Fe3O4 (Fd-3m, magnetite, tetrahedral A site, for Fe, 296 K) | experimental | hyperfine field 491.8 kOe
FeOOH (δ, for Fe, 83 K) | experimental | hyperfine field 519 kOe
Fe3O4 (powder, inverse spinel (magnetite), octahedral B site, slightly non-stoichiometric, for Fe, 298 K) | experimental | hyperfine field 460.5 kOe
YBa2Cu3O6 (planar Cu(2) site, antiferromagnetic state, approximate, field in ab plane, for Cu, in the basal plane) | experimental | hyperfine field 80 kOe
CdCr2Se4 (Fd-3m, polycrystal, spinel, isotropic part, for Cr, 4.2 K) | experimental | hyperfine field 182.5 kOe
La0.5Ca0.5Mn0.99Sn0.01O3 (ferromagnetic component, field-cooled in 60 kOe applied field, not zero-field value, for Sn, 4.2 K) | experimental | hyperfine field 288 kOe
ErFeO3 (orthoferrite, extrapolated to 0 K, for Fe) | experimental | hyperfine field 546 kOe
Fe (bulk value, for Fe, 298 K) | experimental | hyperfine field 330 kOe
Mn0.95Fe0.05TiNdO5 (4h site, for Fe) | experimental | hyperfine field 399 kOe
USb (saturation field at Sb nucleus, for Sb, 4 K) | experimental | hyperfine field 170 kOe
Au0.843Fe0.157 (polycrystal, approximate average, subspectrum II, finite Fe clusters (cluster glass), as-quenched foil, for Fe, 4.2 K) | experimental | hyperfine field 280 kOe
CsFeF3 (site with smaller quadrupole splitting, for Fe, 4.2 K) | experimental | hyperfine field 274 kOe
Y2Fe17N2.6 (18f-equivalent site, for Fe, 85 K) | experimental | hyperfine field 324 kOe
EuFeO3 (distorted perovskite, extrapolated to 0 K, for Fe, 0 K) | experimental | hyperfine field 552 kOe
Co2MnSb (for Sb, 77 K) | experimental | hyperfine field 277 kOe
Pt0.03Fe0.97 (for Pt, 4.2 K) | experimental | hyperfine field 1260 kOe